| composition | thermal conductivity [W/(m K)], lab-measured |
|---|---|
| Zr (solid at melting point, 2128 K) | 38 |
| BeO (1000 K) | 33 |
| YB6 (ceramic, total, hot-pressed sample, 298 K) | 29.3 |
| MgO (ceramic, dense, fine-grained, typical value, 1773 K) | 6.5 |
| NaF (high-purity crystal 7204205W, 17.3 K) | 22880 |
| Eu8Ga16Ge30 (Pm-3n, type-I clathrate, 298 K) | 0.9 |
| Te (polycrystal, trigonal, lattice part, electronic part subtracted by Wiedemann-Franz, unintentionally doped p-type, approximate, 298 K) | 1.6 |
| SnSe (polycrystal, 1.5e+17 carriers per cm³, n-type, 2% Sb-doped, sintered nanostructured, 300 K) | 0.46 |
| ZrB2 (ceramic, hot-pressed, density 5.80 g/cm3, 298 K) | 64.4 |
| Si (4e+14 carriers per cm³, P-doped, 194 K) | 270 |
| CaO (ceramic, 373 K) | 15.3 |
| ZrB2 | 85 |
| Al2O3 (polycrystal, 98% dense, 400 K) | 26 |
| CsBi4Te6 (C2/m, perpendicular to needle growth axis, along perpendicular to b) | 0.6 |
| BeO (ceramic, substrate ceramic, 298 K) | 250 |
| BeO (150 K) | 1360 |
| BeO (1523 K) | 17.2 |
| C (monolayer, graphene, CVD-grown, on silicon nitride membrane with through holes, in the basal plane, 350 K) | 2500 |
| SiC (ceramic, 1073 K) | 50 |
| ZnS (F-43m, zincblende, 273 K) | 26.5 |
| PbTe (p-type, 0.1 at.% Na, 298 K) | 2 |
| N2 (solid, 5 K) | 5 |
| Fe (polycrystal, vacuum-melted electrolytic iron, mean grain count 634, 83 K) | 117 |
| Al2O3 (ceramic, substrate-grade ceramic) | 20 |
| Al (73 K) | 495 |
| CaCO3 (polycrystal, aragonite, 298 K) | 2.23 |
| Ta (solid) | 58 |
| Sn (273 K) | 66.058 |
| Tb (in the basal plane, 200 K) | 9 |
| Al2O3 (ceramic, 99% alumina, 298 K) | 31.4 |
| Fe3O4 (magnetite, 1073 K) | 3.5 |
| WC (ceramic) | 85 |